Laboratory data

composition & method & bond length [Å] \\
\hline
NaCrSe2 (for Na-Se) & experiment & 2.95 \\
RuO2 (shorter of two Ru-O distances, 2 neighbours, for Ru-O) & experiment & 1.9 \\